Ge (acceptor, substitutional, at liquid-helium temperature, for Al) by measurement -> defect level above the valence band 11 meV
GaN (film, acceptor, activation energy in heavily doped p-type epilayer, for Mg) by measurement -> defect level above the valence band 150 meV